Measurements on LiF (anion vacancy, for F) yield a vacancy migration energy of 15 kcal/mol. By experiment, one obtains for TlCl (for Tl) a vacancy migration energy of 12 kcal/mol. Measurements on NaCl (for Na) yield a vacancy migration energy of 16 kcal/mol.